Measured properties

| formula | linear thermal expansion coefficient [10⁻⁶/K], measured |
|---|---|
| Ag (annealed) | 19.6 |
| GaSe (along c, 300 K) | 9.15 |
| HgTe (300 K) | 4.6 |
| Pb0.884Cd0.116Te (powder, smoothed fit to measured a(T), 300 K) | 20.7 |
| Fe2SiO4 (473 K) | 9 |
| LiAlSi2O6 (β-spodumene, 298 to 1273 K) | 1 |
| Fe4N (Pm-3m, γ') | 7.62 |
| ZrO2 (ceramic, sintered) | 9.6 |